Y2.9Ca0.1Fe4.2Ge0.1In0.7O12 (Ia-3d, ceramic, garnet) was studied experimentally, and its saturation magnetisation equals 0.152 T.

Fe0.737Si0.166Al0.097 (along [110]) was studied experimentally, and its saturation magnetisation equals 1.1 T.

EuS (cubic, 0 K) was studied experimentally, and its saturation magnetisation equals 1.488 T.

As measured, Cu2MnAl is found to have a saturation magnetisation of 0.691 T.

Dy (P63/mmc, hcp, low temperature) was studied experimentally, and its saturation magnetisation equals 3.84 T.

Ho3Fe5O12 (Ia-3d, garnet, 293 K) was studied experimentally, and its saturation magnetisation equals 0.0855 T.

As measured, Fe3O4 (Fd-3m, inverse spinel, 298 K) is found to have a saturation magnetisation of 0.592 T.

As measured, Gd2.34Tb0.66Fe5O12 is found to have a saturation magnetisation of 0.0168 T.

NiAl0.25Fe1.75O4 (spinel) was studied experimentally, and its saturation magnetisation equals 0.13 T.

As measured, Ni0.8Fe0.2 (film, 30 nm sputtered film on glass, Ta cap) is found to have a saturation magnetisation of 1.01 T.

Fe (bcc) was studied experimentally, and its saturation magnetisation equals 2.1 T.

Sm0.95Yb2.05Ga1Fe4O12 (Ia-3d, film, garnet, 4.3 um thick film) was studied experimentally, and its saturation magnetisation equals 0.037 T.